[measured] Os (P63/mmc, polycrystal, hcp, arc-melted button, measured directly): density = 22.57 g/cm³
[measured] Fe4As5O13 (schneiderhoehnite): density = 4.3 g/cm³
[measured] YC2: density = 4.528 g/cm³
[measured] RbGdSiS4 (orthorhombic, calculated from X-ray cell): density = 3.696 g/cm³
[measured] Gd (P63/mmc, hcp, 298 K): density = 7.9 g/cm³
[measured] PbO: density = 9.35 g/cm³
[measured] FeS2 (pyrite, 298 K): density = 5.06 g/cm³
[measured] CdSiAs2 (I-42d, chalcopyrite, 298 K): density = 5.12 g/cm³
[measured] HfSiO4 (I41/amd, hafnon (zircon type)): density = 6.97 g/cm³
[measured] TlCl (Pm-3m): density = 7.0183 g/cm³
[measured] ZnS (R3m, matraite (3R), calculated from cell for pure ZnS): density = 4.13 g/cm³
[measured] MgCl2(H2O)6 (monoclinic): density = 1.57 g/cm³
[measured] Sb (solid at the melting point, 903.65 K): density = 6.58 g/cm³
[measured] Ca3Ge(SO4)2(OH)6(H2O)3 (P-62c, schaurteite, calculated from X-ray cell): density = 2.64 g/cm³
[measured] ReF6: density = 4.06 g/cm³
[measured] Th (printed as relative density, 293 K): density = 11.72 g/cm³
[measured] (Na2O)6(P2O5)(V2O5)7(MoO3)11(H2O)44 (printed as specific gravity): density = 2.5446 g/cm³
[measured] Co3V2O8 (orthorhombic): density = 4.7 g/cm³
[measured] Cu (polycrystal, oxygen-free C10100 grade): density = 8.94 g/cm³
[measured] Cr2N (hexagonal, theoretical density): density = 6.51 g/cm³
[measured] Pb3Ag2Sb6S13 (ramdohrite): density = 5.43 g/cm³
[measured] CuO (C2/c, tenorite, X-ray density): density = 6.51 g/cm³
[measured] Na3AlF6 (cryolite, mineral, from specific gravity): density = 2.97 g/cm³
[measured] SnO2: density = 6.9 g/cm³